Experiment gives Be (hexagonal, along c, 293 K) a longitudinal speed of sound of 13.41 km/s.